By experiment, one obtains for MgO ((100) face, liquid metal, purified H2, as-received surface, with Sn, 873 K) a work of adhesion of 0.12 J/m².